Values from experiment

## ThO2 (ceramic, typical value)
Experimental results
Young's modulus: 241 GPa